[lab-measured] ZnGa2Te4 (I-4, defect chalcopyrite, structure uncertain, 298 K): band gap = 1.35 eV